Reported measurements

formula & method & static permittivity \\
\hline
NaCl (Fm-3m, rock-salt) & experiment & 5.6 \\